C60 (fcc) by measurement -> density 1.7 g/cm³
BaCl2 by measurement -> density 3.8 g/cm³
Na1.5SmGeSe4.25 (monoclinic, calculated from X-ray cell, 100 K) by measurement -> density 4.8 g/cm³
NbN by measurement -> density 8.4 g/cm³